- CaS (Fm-3m, rock salt): melting point (measured) 2400 °C
- TbTl (congruent): melting point (measured) 1300 °C
- CaTiSiO5 (titanite): melting point (measured) 1386 °C
- K2Mg(NO3)4 (congruent): melting point (measured) 225 °C
- ZnSnAs2: melting point (measured) 775 °C
- Ce(BrO3)3(H2O)9: melting point (measured) 49 °C
- Fe0.95O (wüstite): melting point (measured) 1377 °C
- PuF4 (monoclinic): melting point (measured) 1037 °C
- TaC (cubic): melting point (measured) 3915 °C
- Cu(ClO3)2(H2O)6 (cubic): melting point (measured) 65 °C
- EuF2: melting point (measured) 1390 °C
- LiCN (Pnma, orthorhombic): melting point (measured) 160 °C
- Cu12.31As4S13 (tennantite): melting point (measured) 665 °C
- BrF2SbF6: melting point (measured) 130 °C
- RbPbF3 (congruent): melting point (measured) 560 °C
- K2TaF7: melting point (measured) 740 °C
- Na4Sn (orthorhombic): melting point (measured) 405 °C
- Bi3B5O12: melting point (measured) 722 °C
- Mg5Ga2: melting point (measured) 470 °C
- Cr2O3 (corundum): melting point (measured) 2435 °C
- Nd (β, bcc): melting point (measured) 1021 °C
- NaPO3 (sodium polyphosphate (NaPO3)n): melting point (measured) 619 °C
- MnP: melting point (measured) 1150 °C
- Tb: melting point (measured) 1365 °C
- NiO: melting point (measured) 1955 °C
- Cu (triple point temperature): melting point (measured) 1084 °C
- InI2: melting point (measured) 212 °C
- Yb (γ): melting point (measured) 824 °C
- BeCl2: melting point (measured) 415 °C
- Sb2Se3 (orthorhombic): melting point (measured) 611 °C
- Si (face-centered cubic): melting point (measured) 1412 °C
- N2O4 (solid): melting point (measured) -10.2 °C